Measured properties

Researchers measured Si (film, polycrystalline, p-doped CMOS capacitor layer, 213 ohm/sq, 300 K) and found that its thermal conductivity is 0.172 W/(cm K).
When CoSi2 (along [111], 333 K) is measured, the thermal conductivity is 0.33 W/(cm K).
Researchers measured Cr (purity at least 99.9%, 3 K) and found that its thermal conductivity is 1.2 W/(cm K).
Researchers measured UO2.045 (ceramic, 96% dense, not corrected for porosity, 501 K) and found that its thermal conductivity is 0.031 W/(cm K).
Researchers measured Al (high-purity, 300 K) and found that its thermal conductivity is 2.37 W/(cm K).
When Pt (purity at least 99.9%, 70 K) is measured, the thermal conductivity is 0.9 W/(cm K).
When Cd (purity at least 99.9%, 300 K) is measured, the thermal conductivity is 0.968 W/(cm K).
Researchers measured AgGaSe2 and found that its thermal conductivity is 0.011 W/(cm K).